{"formula": "C0.5H0.5 (amorphous, film, a-C:H, rf-PECVD)", "source": "measured", "microindentation hardness [kgf/mm²]": 1200}
{"formula": "Zn (polycrystal, phase grains in two-phase Nb-Zn alloy, 20-50 g load, 298 K)", "source": "measured", "microindentation hardness [kgf/mm²]": 64}
{"formula": "VAl3", "source": "measured", "microindentation hardness [kgf/mm²]": 395}
{"formula": "W (film, 298 K)", "source": "measured", "microindentation hardness [kgf/mm²]": 460}
{"formula": "Gd2O3 (cubic)", "source": "measured", "microindentation hardness [kgf/mm²]": 486}
{"formula": "HfC (polycrystal, load 80-100 g, 10 s; hot-pressed and annealed)", "source": "measured", "microindentation hardness [kgf/mm²]": 2640}
{"formula": "ZrC (load 30 g)", "source": "measured", "microindentation hardness [kgf/mm²]": 2920}
{"formula": "ZrB2 (approximate, 1173 K)", "source": "measured", "microindentation hardness [kgf/mm²]": 600}
{"formula": "TiSi2 (Fddd)", "source": "measured", "microindentation hardness [kgf/mm²]": 870}
{"formula": "Hf (iodide-refined bar, from briquettes, average)", "source": "measured", "microindentation hardness [kgf/mm²]": 224}
{"formula": "VN0.96 (load 100 g)", "source": "measured", "microindentation hardness [kgf/mm²]": 1310}
{"formula": "HfC (fcc, 100 g load)", "source": "measured", "microindentation hardness [kgf/mm²]": 2830}
{"formula": "Fe0.98Ge0.02 (α solid solution, heat treated at 1000 C)", "source": "measured", "microindentation hardness [kgf/mm²]": 120}
{"formula": "CaCO3", "source": "measured", "microindentation hardness [kgf/mm²]": 120}
{"formula": "Fe2Ta", "source": "measured", "microindentation hardness [kgf/mm²]": 1140}
{"formula": "Bi0.368Sb0.632 (polycrystal, equilibrium sample, composition converted from wt.%)", "source": "measured", "microindentation hardness [kgf/mm²]": 100}
{"formula": "Cr23C6 (complex fcc, 50 g load)", "source": "measured", "microindentation hardness [kgf/mm²]": 1300}
{"formula": "V3B2 (50 g load)", "source": "measured", "microindentation hardness [kgf/mm²]": 2280}
{"formula": "ThSi2 (α, tetragonal)", "source": "measured", "microindentation hardness [kgf/mm²]": 1120}
{"formula": "V5Si3 (tetragonal, 100 g load)", "source": "measured", "microindentation hardness [kgf/mm²]": 1500}
{"formula": "CaB6 (30 g load)", "source": "measured", "microindentation hardness [kgf/mm²]": 2700}
{"formula": "NbC (cubic)", "source": "measured", "microindentation hardness [kgf/mm²]": 2470}
{"formula": "Mo2C", "source": "measured", "microindentation hardness [kgf/mm²]": 1500}
{"formula": "TaSi2", "source": "measured", "microindentation hardness [kgf/mm²]": 1400}